Task: give the experimental result for Pd2Se.
Answer: superconducting temperature 2.2 K

Q: What superconducting temperature has been measured for YBa2Cu3O7 (oxygen content 7-δ)?
A: 92 K.

Q: What superconducting temperature has been measured for Nb2SnTa0.5V0.5?
A: 12.2 K.

Task: give the experimental result for Tl0.5Pb0.5Sr2Ca0.8Y0.2Cu2O7.
Answer: superconducting temperature 107 K

Q: What superconducting temperature has been measured for Nb0.504N0.496 (Fm-3m, film, B1 (NaCl type))?
A: 15.6 K.

Q: What superconducting temperature has been measured for Y2Ba4(Cu0.96Zn0.04)7O15 (polycrystal, Y247, oxygen content 15-delta, delta not stated; minor impurity phases)?
A: 25 K.

Task: give the experimental result for Tl2Ba2CaCu2O8 (powder, onset).
Answer: superconducting temperature 98 K

Q: What superconducting temperature has been measured for Nb0.925Ru0.075?
A: 4.2 K.

Task: give the experimental result for YBa2Cu3O7 (film, laser ablated c-axis film on LaAlO3).
Answer: superconducting temperature 89.8 K

Task: give the experimental result for (TaNb)67(HfZrTi)22 (film, bcc, sputtered, nominal composition).
Answer: superconducting temperature 6.43 K

Task: give the experimental result for ZrOs2 (Laves).
Answer: superconducting temperature 3 K

Q: What superconducting temperature has been measured for Ga?
A: 1.091 K.